The accepted value for the band gap of LiLa₃SnS₇ is approximately 2.4 eV. Another example is LaFe0.5Mo0.5O3, with a band gap of 2.03 eV.